Reported measurements

| composition | effective paramagnetic moment [μB], lab-measured |
|---|---|
| CrCl2(H2O)4 (for Cr, 323.8 K) | 4.97 |
| UPt3 (hcp, for U) | 3 |
| CeAl (for Ce) | 2.34 |
| PrB6 (for Pr, 15 to 298 K) | 3.56 |
| GdAl1.76Ni0.24 (for Gd) | 8.34 |
| NiO(OH) (γ, hydrated sample, NiO1.499 with 1.15 H2O, for Ni, 77 to 290 K) | 2.09 |
| TiCl3 (α, for Ti) | 1.31 |
| RbFeF4 (α, for Fe) | 5.25 |